It takes 0.8 eV to lift an electron across the band gap of dirhodium trisulfide.

Another example is silver sulfite (Ag2SO3), with a band gap of approximately 3.31 eV.